compound	Curie temperature (lab-measured) [K]
MnCoGe (Pnma, TiNiSi type)	355
NdCo12B6 (R-3m)	155
Gd2Co7 (ferrimagnetic ordering temperature, called Néel temperature)	770
Pr0.5Sr0.3Ag0.2MnO3	305
Tb (P63/mmc, α-cph, transition from antiferromagnetic to ferromagnetic)	219.5
FeNi3 (Fm-3m, disordered fcc, disordered)	858
La0.7Ca0.15Sr0.15Mn0.9Ga0.1O3	244.5
Fe79Nb7B14 (amorphous)	372
Fe (from power-law fit of hyperfine field)	1042.9
CdCr2Se4	129.5
MnAs (first-order transition to orthorhombic Pnma paramagnetic phase)	313
Co64V15Si7Al14 (I4/mmm, D0_22 martensite)	160
Fe2VO4	440
GdZn (Pm-3m, CsCl type)	270
UAl7Fe5 (I4/mmm, powder, ThMn12 type, magnetic ordering temperature)	268
Y2NdFe5O12 (Ia-3d, garnet)	551
TbNiAl2 (Cmcm, polycrystal, MgCuAl2 type, lower transition, ferro- or ferrimagnetic-like, below antiferromagnetic phase)	11.7
Pr0.65Sr0.35MnO3 (perovskite)	294
Fe0.103Pd0.897 (hydrogen-free)	246
CoFe2O4	783
Gd0.95Th0.05	273
La1.2Sr1.8Mn2O7 (approximate)	120
Fe3O4 (ferrimagnetic)	858
Sm3Fe5O12 (Ia-3d, garnet)	580